formula, source, mean surface energy [J/m²]
NaCl (298 K), measured, 0.227
Na, measured, 0.28
"Al2O3 (corundum, surface enthalpy)", measured, 2.64
"Fe (in inert atmosphere, average over orientations, 1723 K)", measured, 2.1
Ag (1180 K), measured, 1.14
Tl (525 to 559 K), measured, 0.562
"H2O (ice I (hexagonal), solid-vapour interface, 273 K)", measured, 0.109
Pb (solid-vapor), measured, 0.5
"Au (fcc, solid surface tension)", measured, 1.4
Ag (corrected for transverse grain boundaries in sample), measured, 1.311
Ni (linearly extrapolated to 0 K from measurements near melting point), measured, 2.49
Ni, measured, 1.9
"Au (solid-vapor, high temperature)", measured, 1.4
"Fe (Fm-3m, γ, solid-gas interface, 1573 K)", measured, 1.95
"ZrO2 (amorphous, surface in air)", measured, 0.5
TaC (1423 K), measured, 2.69
"Ni (in equilibrium with own vapor, 1523 K)", measured, 1.85
"Fe (γ, surface tension of solid, 1648 K)", measured, 2.15
"Sn (surface tension of solid, 488 K)", measured, 0.685
Co (solid at melting point), measured, 1.95
"Cu (at high temperature, in vacuum or inert gas)", measured, 1.73
"Nb (surface tension of solid tip, 1400 K)", measured, 2.4
Zn (at the melting point), measured, 0.83
ZrO2 (1173 K), measured, 0.997